Reported measurements

Se (P3121, at 580 nm, trigonal, in the basal plane) was studied experimentally, and its reflectance equals 26 %.

As measured, Ca5(PO4)3F (at 22000 nm, apatite, in the basal plane) is found to have a reflectance of 3.6 %.